Laboratory data

Q: What standard entropy has been measured for MgI2 (P-3m1, 298 K)?
A: 129.7 J/(mol K).

Task: give the experimental result for CrI2 (298 K).
Answer: standard entropy 154.49 J/(mol K)

Task: give the experimental result for PbO (red, 298.15 K).
Answer: standard entropy 66.73 J/(mol K)

Q: What standard entropy has been measured for HgO (red, 298 K)?
A: 72 J/(mol K).